Experimental results

Ba8.00Ga15.97Cu0.014Sn30.02 (I-43m, 1.8e+20 carriers per cm³, type-VIII clathrate, p-type, 300 K) by measurement -> unit cell a = 11.59 Å